By experiment, one obtains for GaSb (intrinsic absorption edge, 298 K) an optical gap of 0.68 eV.
By experiment, one obtains for Pb0.95Sn0.05Se0.80Te0.20 (film, absorption edge, LPE layer on (100) BaF2, FTIR absorption, 298 K) an optical gap of 0.2 eV.
By experiment, one obtains for Na0.891K0.009Ba0.1Nb0.9Ti0.1O3 (ceramic, direct-gap Tauc plot, UV-visible Tauc plot) an optical gap of 3.45 eV.
By experiment, one obtains for ZnS (P63mc, wurtzite, optical absorption edge) an optical gap of 3.67 eV.
By experiment, one obtains for Bi2Se3 (approximate, absorption edge raised by carrier degeneracy, optical absorption) an optical gap of 0.28 eV.
By experiment, one obtains for Ga2O3 (β, E parallel to c, optical absorption, along c) an optical gap of 4.6 eV.
By experiment, one obtains for Mg2YVO6 (double perovskite) an optical gap of 2.9 eV.
By experiment, one obtains for In2O3 (film, direct allowed, 74.3 nm thick, O2 pressure 3E-5 mbar, annealed at 300 C, Tauc plot) an optical gap of 3.59 eV.
Measurements on Cu2O (powder, direct-transition Tauc plot, diffuse reflectance Tauc plot) yield an optical gap of 2.17 eV.
Measurements on NiO (film, direct, nanocrystalline, annealed at 700 C, Tauc plot, 298 K) yield an optical gap of 3.47 eV.
Measurements on NiI2 yield an optical gap of 1.25 eV.
By experiment, one obtains for GaSb (approximate optical threshold, optical absorption, 298 K) an optical gap of 0.71 eV.